Experiments find that NaCl (adiabatic, 298 K) has an elastic constant C12 of 12 GPa. Experiment gives CdTe (F-43m, zincblende) an elastic constant C12 of 38 GPa. Experiment gives SrF2 an elastic constant C12 of 44 GPa. Experiment gives PbTe (303.2 K) an elastic constant C12 of 7.6 GPa. Experiments find that RbMnF3 (adiabatic, 298 K) has an elastic constant C12 of 42 GPa. Experiment gives NaCl (Fm-3m, rocksalt, adiabatic, 140 K) an elastic constant C12 of 12 GPa. Experiment gives BaF2 (Fm-3m, fluorite, 300 K) an elastic constant C12 of 40 GPa. Experiment gives Ca10Mg2Al4(SiO4)5(Si2O7)2(OH)4 (vesuvianite, 298 K) an elastic constant C12 of 48 GPa. Experiment gives Fe (extrapolated to 0 K, 0 K) an elastic constant C12 of 138 GPa. Experiment gives TaC (Fm-3m, B1) an elastic constant C12 of 150 GPa. Experiment gives Li (78 K) an elastic constant C12 of 13 GPa. Experiment gives S (orthorhombic, 298 K) an elastic constant C12 of 3 GPa. Experiments find that NaCl (halite, 298 K) has an elastic constant C12 of 12 GPa. Experiments find that LiI (Fm-3m, NaCl type, 295 K) has an elastic constant C12 of 14 GPa. Experiment gives HgTe (cubic) an elastic constant C12 of 41 GPa. Experiment gives Se (hexagonal, 300 K) an elastic constant C12 of 7.1 GPa. Experiments find that CsF (300 K) has an elastic constant C12 of 12 GPa. Experiments find that SiO2 (β-quartz) has an elastic constant C12 of 17 GPa. Experiments find that Na0.91Ca0.09Al1.09Si2.91O8 (plagioclase, natural An9, finely twinned, treated as monoclinic, X=a Y=b Z=c*) has an elastic constant C12 of 36 GPa. Experiment gives Co2SiO4 (400 K) an elastic constant C12 of 100 GPa. Experiment gives NaCl (Fm-3m, rock salt) an elastic constant C12 of 13 GPa. Experiment gives Al3Ti (tetragonal) an elastic constant C12 of 58 GPa. Experiment gives CsH2AsO4 (tetragonal) an elastic constant C12 of 0.56 GPa. Experiments find that PbMg0.2367Nb0.4733Ti0.29O3 ([001] poled, constant field) has an elastic constant C12 of 111 GPa.